Reported measurements

By experiment, one obtains for Na3AlF6 (cryolite) a unit cell of b = 5.61 Å, c = 7.8 Å.

Measurements on Sr(Ca0.33Sb0.67)O3 ((NH4)3FeF6 type ordered perovskite) yield a unit cell of a = 8.17 Å.

By experiment, one obtains for Ge (Fd-3m, diamond, 300 K) a unit cell of a = 5.66 Å.

By experiment, one obtains for Dy2V10O28(H2O)24 (triclinic) a unit cell of a = 9.22 Å, b = 9.99 Å, c = 13.98 Å.

By experiment, one obtains for La0.3Sr0.7Ti0.7Co0.3O3 (Pm-3m, powder, cubic perovskite, 1173 K) a unit cell of a = 3.95 Å.

By experiment, one obtains for TlI (TlI type, 298 K) a unit cell of a = 4.58 Å, b = 12.92 Å, c = 5.25 Å.

Measurements on AmSi1.88 (I41/amd, powder, alpha-ThSi2 type) yield a unit cell of a = 4.02 Å, c = 13.69 Å.

By experiment, one obtains for Sn3P4S13 (orthorhombic) a unit cell of a = 5.9 Å, b = 6.48 Å, c = 12.01 Å.